As measured, (N2H5)2SnF6 (at 589 nm, middle principal value) is found to have a refractive index of 1.451.
As measured, Mg3B2(PO4)2(OH)6(H2O)6 (at 589 nm, lueneburgite) is found to have a refractive index of 1.54.
AlP (F-43m, zincblende, at photon energy near the band gap, 300 K) was studied experimentally, and its refractive index equals 3.03.
As measured, Ca(NO3)2(H2O)4 (P21/c, at 589 nm, monoclinic, greatest principal value) is found to have a refractive index of 1.504.
As measured, AlO(OH) (Pnma, at 589 nm, diaspore, middle principal value) is found to have a refractive index of 1.715.
As measured, As2Se3 (amorphous, at 1060 nm, 298 K) is found to have a refractive index of 2.9.
Si (at wavelength near the band-gap wavelength, 298 K) was studied experimentally, and its refractive index equals 3.5.
Ag (at 750 nm) was studied experimentally, and its refractive index equals 0.17.
TiO2 (film, at 530 nm, evaporated from TiO, substrate 300 C) was studied experimentally, and its refractive index equals 2.44.
LiTaO3 (at 600 nm, in the basal plane) was studied experimentally, and its refractive index equals 2.1834.
As measured, LiNbO3 (at 530 nm, in the basal plane) is found to have a refractive index of 2.3.
Mn3(PO4)B(OH)6 (at 589 nm, seamanite, least principal value) was studied experimentally, and its refractive index equals 1.64.
As measured, ZnS (at 360 nm, hexagonal, in the basal plane) is found to have a refractive index of 2.705.
LiF (at 2000 nm) was studied experimentally, and its refractive index equals 1.3787.
(UO2)2CO3(OH)2(H2O)4 (P21/c, at 589 nm, oswaldpeetersite, least principal value) was studied experimentally, and its refractive index equals 1.583.
RbH2PO4 (at 632.8 nm, along c, 298 K) was studied experimentally, and its refractive index equals 1.4775.